Reported measurements

| formula | indentation, type not stated hardness [GPa], lab-measured |
|---|---|
| Ba(Mg0.33Ta0.67)O3 (ceramic, minor secondary phases present) | 12 |